Measured properties

[lab-measured] Yb2O3 (Ia-3, at 589 nm, C): refractive index = 1.947